Al2(MoO4)3 (monoclinic, 298 K) | lab-measured | monoclinic angle β 125.35 °
H3PO4(H2O)0.5 (monoclinic) | lab-measured | monoclinic angle β 109.9 °
FeWO4 (monoclinic) | lab-measured | monoclinic angle β 90 °
Yb2O3 (B-type) | lab-measured | monoclinic angle β 100.17 °
TlMnF4(H2O) (298 K) | lab-measured | monoclinic angle β 103.66 °
La2Si2O7 (powder, type G (pseudo-orthorhombic, P21/n)) | lab-measured | monoclinic angle β 90 °
InNbO4 (wolframite) | lab-measured | monoclinic angle β 91.13 °
Na3AlF6 (cryolite (P2_1/n), 298 K) | lab-measured | monoclinic angle β 90.18 °
Mn4AsSi3O12(OH) (tiragalloite) | lab-measured | monoclinic angle β 95.7 °
Se4N4 (monoclinic) | lab-measured | monoclinic angle β 104.9 °
Mg2P2O7 (β) | lab-measured | monoclinic angle β 103.8 °
Li4MnSn2Se7 (monoclinic, 100 K) | lab-measured | monoclinic angle β 93.43 °
NbON (ZrO2-type (monoclinic)) | lab-measured | monoclinic angle β 100.23 °
NaIn0.2Sc0.8Si2O6 (clinopyroxene) | lab-measured | monoclinic angle β 107.17 °
RbGaP2O7 (NaFeP2O7 (I) type) | lab-measured | monoclinic angle β 105.87 °
Mg2Na3P5O16 (P2/a setting) | lab-measured | monoclinic angle β 90.15 °
Ho2O2SO4 (powder) | lab-measured | monoclinic angle β 107.33 °
K2Fe2P8O24 (Ga2K2P8O24 type) | lab-measured | monoclinic angle β 110.97 °
KAuCl4 | lab-measured | monoclinic angle β 95.62 °
BiK(PO3)4 (type III) | lab-measured | monoclinic angle β 93 °
Na2Mg5(PO4)4(H2O)7 (bakhchisaraitsevite) | lab-measured | monoclinic angle β 102.01 °
Bi4Ti3O12 (Aurivillius, B1a1) | lab-measured | monoclinic angle β 89.95 °
CdCoF5 (CaCrF5 type) | lab-measured | monoclinic angle β 115.27 °
FeAl2(SO4)4(H2O)22 (halotrichite) | lab-measured | monoclinic angle β 101 °
K2Te(S2O3)2 (monoclinic) | lab-measured | monoclinic angle β 91.2 °
CoSb2 (CoSb2 type, monoclinic) | lab-measured | monoclinic angle β 118.2 °
Cd2Bi6S11 (pavonite homologue N=2,2,3) | lab-measured | monoclinic angle β 90.4 °
K2Ta(O2)F5(H2O) (monoclinic) | lab-measured | monoclinic angle β 97.2 °
Ce0.08Zr0.92O2 (ceramic, monoclinic, isothermal product, 4 h at 400 C; nominal composition) | lab-measured | monoclinic angle β 99.077 °
NaAl3Si3O10(OH)2 (paragonite 1M) | lab-measured | monoclinic angle β 99.6 °
Mg2NiH4 (powder, monoclinic) | lab-measured | monoclinic angle β 113.62 °
AlPO4 (monoclinic, 463 K) | lab-measured | monoclinic angle β 119.6 °